Reported measurements

Al2O3 (R-3c, ceramic, α, Lucalox dense alumina) was studied experimentally, and its linear thermal expansion coefficient equals 6.5 10⁻⁶/K.